Laboratory data

When ZrSiO4 (for Si-O) is measured, the bond length is 1.6 Å. Researchers measured CsMnF4(H2O)2 (C2/c, shorter equatorial bond, for Mn-F) and found that its bond length is 1.8 Å. When Mg2SiO4 (forsterite (olivine), mean of six, M1 site, for Mg-O) is measured, the bond length is 2.1 Å. Researchers measured Sr(AuF6)2 (powder, for Au-F) and found that its bond length is 1.9 Å. When MgCaSiO4 (Pnma, olivine, mean over the tetrahedron, for Si-O) is measured, the bond length is 1.6 Å. When Er2(Pt(CN)4)3(H2O)21 (intra-chain Pt-Pt stacking distance, for Pt-Pt) is measured, the bond length is 3.2 Å. When SrTl (Pm-3m, CsCl type, for Sr-Tl) is measured, the bond length is 3.5 Å. Researchers measured (V0.962Cr0.038)2O3 (R-3c, rhombohedral, shorter of two V-O distances, for V-O) and found that its bond length is 2 Å. When Co(OH)Br (Pbca, beta-Zn(OH)Cl type, shortest of three Co-Br distances, for Co-Br) is measured, the bond length is 2.5 Å. Researchers measured CrF2 (distorted rutile, four short bonds in xy plane of Jahn-Teller elongated octahedron, for Cr-F) and found that its bond length is 2 Å. When NaVS2 (for Na-S) is measured, the bond length is 2.9 Å. Researchers measured RbAlSi3O8 (mean over T1 tetrahedron, disordered Si/Al, for (Si,Al)-O) and found that its bond length is 1.6 Å. Researchers measured AgCNO (Cmcm, orthorhombic, for Ag-C) and found that its bond length is 2.2 Å. Researchers measured (NH4)2MnF5 (equatorial, for Mn-F) and found that its bond length is 1.9 Å. When LiFe(WO4)2 (C2/c, shortest of six distances, Li coordinates not refined, for Li-O) is measured, the bond length is 2.1 Å. When Zn0.836Mg0.164Fe(SO4)2(OH)(H2O)7 (zincobotryogen, mean over Fe(1)O6 octahedron, for Fe-O) is measured, the bond length is 2 Å.